Laboratory data

Experiments find that SnO2 (Sn 4d, referenced to Au 4f5/2 at 87.0 eV, for Sn) has a core-level binding energy of 26 eV.